| Compound | Band-gap energy (eV) |
|---|---|
| BaSn₂S₅ | 2.35 |
| AgGaS₂ | 2.7 |